composition & method & transition pressure [GPa] \\
\hline
Te (to bco structure) & experiment & 6 \\
Na (Na-V (incommensurate host-guest), to Na-VI, transparent insulating hP4 structure; approximate) & experiment & 200 \\
Ca (Im-3m, bcc (Ca-II), to simple cubic Ca-III) & experiment & 32 \\
KSCN (I, to II, 447.1 K) & experiment & 0.195 \\
PbO2 (P42/mnm, rutile type, to CaF2 type) & experiment & 7 \\
Sb (R-3m, hR2-As type, to body-centred monoclinic incommensurate host-guest structure) & experiment & 8.2 \\
TlNO3 (between phases I and II, 473.9 K) & experiment & 0.6865 \\
LaFeO3 (Imma, perovskite, Ibmm, to low-spin Fe3+ phase, first-order) & experiment & 38 \\
NaFeAs (to isostructural phase) & experiment & 3 \\
BaCO3 (Pnma, witherite, to hexagonal structure, displacive, approximate) & experiment & 7 \\
BaFe1.85Cr0.15As2 (I4/mmm, powder, ThCr2Si2 type, tetragonal, to collapsed tetragonal, approximate, 298 K) & experiment & 19.8 \\
CaFeAsF (powder, orthorhombic, to monoclinic, increasing pressure, 40 K) & experiment & 13.7 \\
Ba8Si46 (clathrate, to amorphous, approximate onset on compression, 298 K) & experiment & 40 \\
Xe (solid, metallization) & experiment & 132 \\
SmS (black, to metallic yellow phase, cubic structure unchanged) & experiment & 0.65 \\
KCl (low-pressure phase, to high-pressure phase, on compression, hydrostatic) & experiment & 2.12 \\
CaCO3 (CaCO3-III (triclinic), to triclinic CaCO3-VI, on compression, 298 K) & experiment & 16 \\
LaFeO3 (Pnma, powder, orthorhombic perovskite, Pbnm, to Ibmm perovskite, continuous second-order, approximate, 298 K) & experiment & 21 \\
Fe3O4 (magnetite (spinel), to high-pressure phase, structure not stated; approximate observed onset) & experiment & 21 \\
Fe (P63/mmc, ε, to α, onset on decreasing pressure, 633 K) & experiment & 8 \\
ZnS (F-43m, zincblende, to NaCl structure, 298 K) & experiment & 14.5 \\
Se (beta-Po type, to bcc structure) & experiment & 140 \\
NH4NO3 (II, to phase IV, 429 K) & experiment & 0.7845 \\
Bi (second of three resistance-jump transitions, from a high-pressure phase) & experiment & 2.7 \\
URu2Si2 (hidden order, to antiferromagnetic phase, electronic not structural, T to 0 K) & experiment & 0.5 \\
Tm2O3 (C-type cubic, to B-type monoclinic) & experiment & 7 \\
Y2O3 (Ia-3, C-type, to B-type monoclinic, on compression) & experiment & 13 \\
RbI (Fm-3m, NaCl type, to CsCl type) & experiment & 0.4 \\
NH4HSO4 (between modifications III and IV, 454 K) & experiment & 0.5423 \\
ZnTe (Cmcm, powder, to unidentified new phase, approximate, on compression) & experiment & 85 \\
CaH2 (Pnma, cotunnite, to Ni2In structure) & experiment & 15 \\
NH4NO3 (I, to II, 459.8 K) & experiment & 0.88 \\